Experimental results

[measured] Al2Si2O5(OH)4 (at 589 nm, kaolinite, single value): refractive index = 1.55